[measured] NiF2 (four shorter bonds, for Ni-F): bond length = 2 Å
[measured] HoTe (Fm-3m, NaCl type (B1), for Ho-Te): bond length = 3 Å
[measured] Ti (hcp, average over split first shell, for Ti-Ti): bond length = 2.9 Å
[measured] RbH3(SeO3)2 (P212121, I, Se(1)-O(1) bond, for Se-O, 298 K): bond length = 1.7 Å
[measured] LuPt2Si2 (I4/mmm, ThCr2Si2 type, for Pt-Si): bond length = 2.4 Å
[measured] Nd2Si2O7 (P212121, orthorhombic, P212121, average over 8-coordinate Nd site, for Nd-O): bond length = 2.5 Å
[measured] BaTiO3 (Amm2, orthorhombic, for Ti-O): bond length = 1.9 Å
[measured] Lu3Al5O12 (garnet, octahedral Al site, for Al-O): bond length = 1.9 Å